Laboratory data

Te by measurement -> electron mobility 0.083 m²/(V s)
GaP by measurement -> electron mobility 0.018 m²/(V s)
AlAs (F-43m, zincblende, 298 K) by measurement -> electron mobility 0.03 m²/(V s)
HgTe0.8Se0.2 (F-43m, polycrystal, 8.1e+17 carriers per cm³, zincblende, Hall, 373 K) by measurement -> electron mobility 0.89 m²/(V s)
Bi (along binary, 300 K) by measurement -> electron mobility 3.2 m²/(V s)
Ge (intrinsic, 293 K) by measurement -> electron mobility 0.36 m²/(V s)
InAs (F-43m, 1e+17 carriers per cm³, zincblende, 77 K) by measurement -> electron mobility 3.5 m²/(V s)
(Cd0.7Zn0.28Mn0.02)3As2 (1e+18 carriers per cm³, Hall, 4.2 K) by measurement -> electron mobility 3.5 m²/(V s)
GaAs (film, 2e+14 carriers per cm³, n-type, ALD grown, 77 K) by measurement -> electron mobility 6.5 m²/(V s)
Ge (n-type, lowest L valleys, 77 K) by measurement -> electron mobility 3.9 m²/(V s)
HgTe0.4Se0.6 (F-43m, polycrystal, 7.1e+17 carriers per cm³, zincblende, Hall, 293 K) by measurement -> electron mobility 1.2 m²/(V s)
AlSb (zincblende, 298 K) by measurement -> electron mobility 0.02 m²/(V s)
Bi0.95Sb0.05 (5.5e+18 carriers per cm³, 0.05 at% Te doped, single-ellipsoid tensor component mu22, along bisectrix, 80 K) by measurement -> electron mobility 0.1 m²/(V s)
GaAs (main valley, 300 K) by measurement -> electron mobility 0.88 m²/(V s)
HgSe (highest observed, directional freeze crystal, Hall, 77 K) by measurement -> electron mobility 8 m²/(V s)
In0.53Ga0.47As (300 K) by measurement -> electron mobility 1.4 m²/(V s)
AlSb (not accurately determined, 293 K) by measurement -> electron mobility 0.02 m²/(V s)
Ge (intrinsic, 298 K) by measurement -> electron mobility 0.4 m²/(V s)
GaAs (F-43m, zincblende, highest reported value, Hall, 300 K) by measurement -> electron mobility 0.85 m²/(V s)
HgTe by measurement -> electron mobility 3.5 m²/(V s)